Laboratory data

composition, source, heat capacity [J/(mol K)]
Mn3O4 (295.3 K), lab-measured, 139.5
Fe, lab-measured, 25.68
"GeO2 (amorphous, 293 K)", lab-measured, 52
"Re2O7 (Pmma, 298 K)", lab-measured, 166.2
Co, lab-measured, 24.66
LiBH4 (298.15 K), lab-measured, 77.4
"V (bcc, 298 K)", lab-measured, 25
"SnS (solidified from melt, 286 to 371 K)", lab-measured, 52.8
Sb (298 K), lab-measured, 25.5
Ge (298 K), lab-measured, 23.1
"PuO2 (Fm-3m, fluorite, 298 K)", lab-measured, 68.6
Pt (normal conditions), lab-measured, 26.1
"Al2O3(H2O)3 (gibbsite, 298 K)", lab-measured, 183.47
Fe (standard conditions), lab-measured, 25.1
"Be (polycrystal, vacuum hot-pressed, hot extruded, 297 K)", lab-measured, 18.5
"Zn (approximate, 293 K)", lab-measured, 25.5
"K2Cr2O7 (α, 298 K)", lab-measured, 219.7
NdBr3 (298.15 K), lab-measured, 99.1
"MgSiO3 (low clinoenstatite, 298 K)", lab-measured, 81.8
In, lab-measured, 27.9
NaOH (298 K), lab-measured, 59.54
Zn3P2 (300 K), lab-measured, 120.2
Si (cubic), lab-measured, 20
CaF2 (298.15 K), lab-measured, 71.13
Na2MoO4 (298 K), lab-measured, 142
Cr (298 K), lab-measured, 23.951
"ZnS (F-43m, sphalerite, 298 K)", lab-measured, 45.8
Si (at STP), lab-measured, 20
"V (sand cast, 293 K)", lab-measured, 25.4
"Sm (rhombohedral, 273 K)", lab-measured, 27.1
"Pd (technically pure, 298 K)", lab-measured, 25.6
Pb (1858 data), lab-measured, 27.2